Experimental results

[measured] Tl2Ba2CuO6 (I4/mmm, Tl2201): superconducting temperature = 80 K
[measured] RuSr2GdCu2O8 (polycrystal): superconducting temperature = 46 K
[measured] Ba0.56Rb0.44BiO3: superconducting temperature = 29 K
[measured] C2PtU2 (tetragonal): superconducting temperature = 1.47 K
[measured] PuRhGa5 (HoCoGa5 type): superconducting temperature = 9 K
[measured] Mo2N (γ): superconducting temperature = 5 K
[measured] NaBi (half of normal resistance lost): superconducting temperature = 2.2 K
[measured] NbC0.3N0.7 (Fm-3m, B1 (NaCl), maximum in NbN-NbC system): superconducting temperature = 17.8 K
[measured] Eu0.5K0.5Fe2As2: superconducting temperature = 33 K
[measured] EuBa2Cu3O7 (Pmmm, 123, maximum Tc; O7-delta): superconducting temperature = 95 K
[measured] Ti0.60Nb0.30Mo0.10 (annealed 1300 C, cold rolled): superconducting temperature = 5.8 K
[measured] Sr2RuO4 (highest value): superconducting temperature = 1.5 K
[measured] YBa2Cu3O6.75 (film, zero resistance, epitaxial film on MgO(100), oxygen content 6.7-6.8): superconducting temperature = 82 K
[measured] TaNb2HfZrTi (Im-3m, bcc): superconducting temperature = 7.85 K
[measured] Tl2Ba2CaCu2O8 (Tl-2212, nominal formula, oxygen content slightly off-stoichiometric (y unspecified)): superconducting temperature = 98 K
[measured] B0.27C0.73 (amorphous, film, Q-carbon, 27% B, laser melted and quenched): superconducting temperature = 55 K